Laboratory data

By experiment, one obtains for PrMn2Si2 (approximate, common to the compound series, for Mn, 80 K) an ordered moment of 1.8 μB.
Measurements on UPt3 (hexagonal, for U) yield an ordered moment of 0.02 μB.
By experiment, one obtains for Ni2MnGa (tetragonal martensite, extrapolated to 0 K, for Ni, 0 K) an ordered moment of 0.36 μB.
By experiment, one obtains for YBa2Cu3O6 (at zero temperature, for Cu) an ordered moment of 0.6 μB.
By experiment, one obtains for Er3Cu4Si4 (powder, Er(2d) site, for Er, 0.34 K) an ordered moment of 8.7 μB.
By experiment, one obtains for MnSi (P213, B20, approximate, low-temperature helical phase, for Mn) an ordered moment of 0.4 μB.
By experiment, one obtains for MnTe2 (for Mn) an ordered moment of 5 μB.
Measurements on Mn (I-43m, α, approximate average over sites, for Mn, 0 K) yield an ordered moment of 0.5 μB.